- GeSe0.45Te0.55 (cubic, 804 K): unit cell (measured) a = 5.878 Å
- CuAs2O4 (P42/mbc, trippkeite): unit cell (measured) a = 8.55 Å
- RhSe2 (Pa-3, C2): unit cell (measured) a = 5.964 Å
- EuBa2Cu3O7 (nominal O7): unit cell (measured) a = 3.845 Å
- BaAl3(PO4)2(OH)5(H2O) (R-3m, gorceixite): unit cell (measured) a = 7.02 Å
- FeSe2 (marcasite, weighted average of three crystals, 198.2 K): unit cell (measured) a = 4.788 Å, b = 5.778 Å, c = 3.582 Å
- Zn(NO3)2(Hg(CN)2)2(H2O)7: unit cell (measured) a = 17.587 Å, b = 6.659 Å, c = 16.144 Å
- LiNbO3 (R3c, congruent composition, 298 K): unit cell (measured) a = 5.15 Å, c = 13.864 Å
- AlB2 (P6/mmm, AlB2 type): unit cell (measured) a = 3.009 Å, c = 3.262 Å
- Fe3S4 (greigite): unit cell (measured) a = 9.875 Å
- Cs2LuCl5 (powder, Cs2DyCl5 type): unit cell (measured) a = 15.142 Å, b = 9.448 Å, c = 7.385 Å
- Cs2KNdF7 (cubic, (NH4)3ZrF7 type): unit cell (measured) a = 9.605 Å
- NbRe (P42/mnm, sigma, about 50 at.% Re, quenched from 1000 C): unit cell (measured) a = 9.72 Å, c = 5.07 Å
- NaGa6Sb7Te8Cl24 (triclinic, 100 K): unit cell (measured) a = 12.182 Å, b = 12.767 Å, c = 18.307 Å
- LaNiSn (TiNiSi type): unit cell (measured) a = 7.552 Å, b = 4.661 Å, c = 7.636 Å
- Fe (Im-3m, high-temperature bcc, phase stable above 1394 C): unit cell (measured) a = 2.932 Å
- Ni4Nb2O9 (form II): unit cell (measured) a = 5.054 Å, b = 8.769 Å, c = 14.304 Å
- FePS (arsenopyrite type, 298 K): unit cell (measured) b = 5.534 Å
- RbGaBP2O8(OH) (monoclinic): unit cell (measured) a = 9.321 Å, b = 8.369 Å, c = 9.537 Å
- Al4Si4O10(OH)8(H2O)4 (halloysite (hydrated)): unit cell (measured) a = 5.15 Å, b = 8.9 Å, c = 10.1 Å
- PdSeTe (P-3m1, CdI2 type): unit cell (measured) a = 3.9 Å, c = 4.98 Å
- FeSe (P4/nmm, alpha, PbO (B10) type): unit cell (measured) a = 3.773 Å, c = 5.529 Å
- In2Pb4Bi4S13 (znamenskyite, natural mineral, b and c axes interchanged relative to synthetic setting): unit cell (measured) a = 21.331 Å, b = 26.435 Å, c = 4.006 Å
- Tl4UO2(CO3)3: unit cell (measured) a = 10.684 Å, b = 9.309 Å, c = 12.726 Å
- Ni3Sn (P63/mmc, LT, Mg3Cd type): unit cell (measured) a = 5.296 Å
- Sr10(VO4)6(CuO2) (P63/m, apatite): unit cell (measured) a = 10.126 Å, c = 7.415 Å
- Pd8Sb2.5As0.5 (mertieite-II): unit cell (measured) a = 7.546 Å, c = 43.18 Å
- Sr8Al8Ga8Si30 (I-43m, powder, type VIII clathrate, 298 K): unit cell (measured) a = 10.442 Å
- GdBaSrCu3O7: unit cell (measured) a = 3.849 Å, c = 11.53 Å
- K0.9Mo6O17: unit cell (measured) c = 13.653 Å
- MoO2 (monoclinic): unit cell (measured) a = 5.61 Å, b = 4.84 Å, c = 5.53 Å
- (Nb0.985Ti0.015)3Sn (Pm-3n, A15, 1.5 at.% Ti): unit cell (measured) a = 5.29 Å